Values from experiment

Experiment gives FeCr2O4 (Fd-3m, spinel, 293 to 1473 K) a linear thermal expansion coefficient of 12.38 10⁻⁶/K.

Experiment gives Al2O3 (R-3c, corundum, along c) a linear thermal expansion coefficient of 9.3 10⁻⁶/K.

Experiments find that W2C (along c) has a linear thermal expansion coefficient of 8.1 10⁻⁶/K.

Experiment gives SiC (nominal average) a linear thermal expansion coefficient of 4.5 10⁻⁶/K.

Experiment gives Rh (Fm-3m, fcc) a linear thermal expansion coefficient of 8.2 10⁻⁶/K.

Experiments find that SiO2 (β1 tridymite, mean from room temperature, includes α-β1 transition, 298 to 436 K) has a linear thermal expansion coefficient of 27.5 10⁻⁶/K.

Experiments find that Mn3CuN (antiperovskite, 298 K) has a linear thermal expansion coefficient of 20 10⁻⁶/K.

Experiment gives Y3Al5O12 (298 to 1673 K) a linear thermal expansion coefficient of 8 10⁻⁶/K.

Experiments find that Au (cast, 313 K) has a linear thermal expansion coefficient of 14.43 10⁻⁶/K.

Experiment gives Fe0.879Si0.121 (polycrystal, Fe-6.5 wt% Si, rapidly quenched ribbon, 423 K) a linear thermal expansion coefficient of 11.6 10⁻⁶/K.

Experiments find that LiB3O5 (along c, 973 K) has a linear thermal expansion coefficient of -10.6 10⁻⁶/K.

Experiment gives Br (solid, along b, 200 K) a linear thermal expansion coefficient of 86.44 10⁻⁶/K.

Experiment gives Th0.9Nd0.1O1.95 (Fm-3m, fluorite, 293 to 1473 K) a linear thermal expansion coefficient of 9.4 10⁻⁶/K.

Experiments find that LaYO3 (doped with 10 mol% Sr, moist air) has a linear thermal expansion coefficient of 11.4 10⁻⁶/K.

Experiment gives Ir (fcc) a linear thermal expansion coefficient of 6.4 10⁻⁶/K.

Experiments find that Al2O3 (ceramic, 99.5% alumina) has a linear thermal expansion coefficient of 6.39 10⁻⁶/K.

Experiments find that Ni (99.94% pure, mean over range, 773 to 873 K) has a linear thermal expansion coefficient of 16.9 10⁻⁶/K.

Experiments find that Li2O (298 to 1273 K) has a linear thermal expansion coefficient of 33.6 10⁻⁶/K.

Experiments find that BiFeO3 (film, out-of-plane, polycrystalline film on Pt/Si substrate, under in-plane compressive stress) has a linear thermal expansion coefficient of 19 10⁻⁶/K.

Experiments find that TiSi2 has a linear thermal expansion coefficient of 9.9 10⁻⁶/K.

Experiments find that AgGaS2 (along c) has a linear thermal expansion coefficient of -18.7 10⁻⁶/K.

Experiments find that Th0.8Eu0.2O1.9 (293 to 1473 K) has a linear thermal expansion coefficient of 9.26 10⁻⁶/K.

Experiment gives SiO2 (amorphous, 99.9 wt% pure silica, 298 K) a linear thermal expansion coefficient of 0.55 10⁻⁶/K.

Experiment gives C (graphite, in the basal plane, 673 K) a linear thermal expansion coefficient of 0 10⁻⁶/K.